[measured] AlN (film, cubic (c-AlN), strained film on MgO(100), 150 mJ, grown at 750 C): unit cell = a = 3.972 Å